compound	melting point (measured) [°C]
PbS (galena)	1120
Al2O3 (ceramic, 99% Al2O3 ceramic, bulk density 3.90 g/cm3)	2025
TaAl3	1500
AuCl3 (under 2 atm Cl2)	288